Reported measurements

In the laboratory, Zn0.98Al0.02O (ceramic, 9.3e+19 carriers per cm³, wurtzite, nominal composition, c-axis textured ceramic, along c) shows a Seebeck coefficient of -97 μV/K. According to lab measurements, CoCrFeNi has a Seebeck coefficient of 1 μV/K. In the laboratory, Ti0.6Sc0.4NiSn (half-Heusler, 90 K) shows a Seebeck coefficient of 5 μV/K. According to lab measurements, Cr4B has a Seebeck coefficient of -7.7 μV/K. According to lab measurements, Y (older Pb reference scale, along c, 80 K) has a Seebeck coefficient of -4.5 μV/K. According to lab measurements, Co (electrodeposited interconnected nanowire network, 298 K) has a Seebeck coefficient of -28 μV/K. According to lab measurements, Hf (500 K) has a Seebeck coefficient of 5.7 μV/K. According to lab measurements, W (older Pb reference scale, 1600 K) has a Seebeck coefficient of 18.97 μV/K. According to lab measurements, TiC (1473 K) has a Seebeck coefficient of -20 μV/K. In the laboratory, Ba7.93Ga17.13Si28.72 (1.1e+21 carriers per cm³, type I clathrate, n-type, 298 K) shows a Seebeck coefficient of -50 μV/K. In the laboratory, PbSe (polycrystal, 9.7e+18 carriers per cm³, face-centred cubic, n-type, 300 K) shows a Seebeck coefficient of -174 μV/K. According to lab measurements, Pt (older Pb reference scale, 300 K) has a Seebeck coefficient of -5.28 μV/K. In the laboratory, Y (older Pb reference scale, 300 K) shows a Seebeck coefficient of 1.2 μV/K. According to lab measurements, VC0.90 (cubic) has a Seebeck coefficient of -0.5 μV/K. According to lab measurements, Al13Co4 (orthorhombic o-Al13Co4, along c, 300 K) has a Seebeck coefficient of -2.9 μV/K. According to lab measurements, Si (film, 1e+19 carriers per cm³, p-type polysilicon, density is acceptor concentration) has a Seebeck coefficient of 380 μV/K. According to lab measurements, Ni (373 K) has a Seebeck coefficient of -21.6 μV/K. In the laboratory, GdB6 (polycrystal, hot-pressed, values corrected to or at zero porosity, 298 K) shows a Seebeck coefficient of 0.1 μV/K. According to lab measurements, Bi2Te3 (2.3e+19 carriers per cm³, n-type, in the basal plane, 300 K) has a Seebeck coefficient of -240 μV/K. In the laboratory, CdSb (3e+15 carriers per cm³, undoped, Czochralski-grown) shows a Seebeck coefficient of 900 μV/K. In the laboratory, Sb2Te3 (R-3m, film, 1.1e+19 carriers per cm³, p-type, (00l) oriented, on glass, 298 K) shows a Seebeck coefficient of 159.86 μV/K. In the laboratory, RuP2 (7.4e+17 carriers per cm³, n-type, contains 0.85 wt% Sn, 298 K) shows a Seebeck coefficient of -170 μV/K. In the laboratory, Fe0.995Pt0.005Si2 (2.7e+20 carriers per cm³, β, n-type, carrier density measured at 300 K, 755 K) shows a Seebeck coefficient of -376 μV/K. In the laboratory, Nb0.982Zr0.018 (polycrystal, high-purity wire, annealed at 1000 C, 280 K) shows a Seebeck coefficient of -0.5 μV/K. According to lab measurements, Fe (older Pb reference scale, 150 K) has a Seebeck coefficient of 16 μV/K. In the laboratory, LaB6 (polycrystal, hot-pressed, values corrected to or at zero porosity, 298 K) shows a Seebeck coefficient of 0.1 μV/K. According to lab measurements, Cr (473 K) has a Seebeck coefficient of 15.8 μV/K. According to lab measurements, Bi0.95Sb0.05 (n-type, doped with 0.002 at% Te, zero magnetic field, 80 K) has a Seebeck coefficient of -60 μV/K. According to lab measurements, Fe (100 K) has a Seebeck coefficient of 11.6 μV/K. According to lab measurements, ZnSb (3e+16 carriers per cm³, p-type) has a Seebeck coefficient of 550 μV/K. In the laboratory, U (Cmcm, α, at the alpha-beta transformation temperature, 941 K) shows a Seebeck coefficient of 18 μV/K. In the laboratory, Ni0.76Al0.24 (Pm-3m, L1_2, smoothed values, 300 K) shows a Seebeck coefficient of 9.9 μV/K.